Reported measurements

formula, source, density [g/cm³]
"PbFCl (P4/nmm, matlockite)", measured, 7.12
Cu (initial density of shock-compression samples), measured, 8.93
"Y6CoGe2S14 (hexagonal, calculated from X-ray cell)", measured, 4.162
"MoBr2 (amorphous, 290.65 K)", measured, 4.88